Values from experiment

compound, source, linear thermal expansion coefficient [10⁻⁶/K]
"MgAl2O4 (ceramic, spinel, refractory brick, 293 to 1073 K)", experimental, 8